Values from experiment

Measurements on Pb0.129Tl0.871 (polycrystal, for Tl, 479 to 596 K) yield an activation energy of diffusion of 25.53 kcal/mol.

By experiment, one obtains for W (for W, 2073 to 2673 K) an activation energy of diffusion of 140.3 kcal/mol.